Measured properties

Au (enthalpy of atomization) by measurement -> cohesive energy 369 kJ/mol
Co (atomisation enthalpy at 25 C, 298 K) by measurement -> cohesive energy 428.4 kJ/mol
BN (atomization enthalpy at 298 K, 298 K) by measurement -> cohesive energy 1286.9 kJ/mol
Au (standard enthalpy of atomisation) by measurement -> cohesive energy 368.2 kJ/mol
B (R-3m, β-rhombohedral, enthalpy of sublimation) by measurement -> cohesive energy 570 kJ/mol
Cr (sublimation enthalpy at 25 C, 298 K) by measurement -> cohesive energy 397 kJ/mol
Tl (hcp, standard enthalpy of atomisation, 298 K) by measurement -> cohesive energy 182 kJ/mol
Pb (sublimation enthalpy) by measurement -> cohesive energy 196 kJ/mol
Eu (enthalpy of atomisation at 298 K, 298.15 K) by measurement -> cohesive energy 175.3 kJ/mol
Dy (enthalpy of atomization) by measurement -> cohesive energy 291 kJ/mol
Mn (enthalpy of atomization at 298 K, 298 K) by measurement -> cohesive energy 283 kJ/mol
CaCO3 (standard enthalpy of atomisation, 298 K) by measurement -> cohesive energy 2849.3 kJ/mol
Rh (fcc, heat of atomization at 298 K, 298 K) by measurement -> cohesive energy 578 kJ/mol
Na by measurement -> cohesive energy 110 kJ/mol
B (atomisation enthalpy) by measurement -> cohesive energy 563 kJ/mol
Ni (standard enthalpy of atomization, 298 K) by measurement -> cohesive energy 430 kJ/mol